Measured properties

formula, source, formation enthalpy [kJ/mol]
Mn3C (298 K), experimental, -15.1
"SiC (P63mc, alpha (6H), 298.15 K)", experimental, -71.546
Co9Se8 (298.15 K), experimental, -617.6
Ni2Al3 (298 K), experimental, -282.42
Tl2O (298 K), experimental, -167.47
"NaVO3 (monoclinic, 298 K)", experimental, -1145
In2Te5 (298.15 K), experimental, -175.3
TlCl3 (298 K), experimental, -315.2